MnNb3S6 is a metal, with no band gap.

The band gap is 3.4 eV in NaNbO3, against 1.3 eV in CuNb3O8.

Take the band gap of SbNbO4 to be about 3.1 eV.

What is the band gap of CaBi2Nb2O9? It is 3.46 eV.

Eg(NbI5) = 1.0 eV.

Nb2PdS5 is a metal, with no band gap.

Nb3Se4 is a metal (Eg = 0 eV).

Hg3NbF6 is a metallic conductor, and has no band gap.

Take the band gap of Hg2Nb2O7 to be 1.8 eV.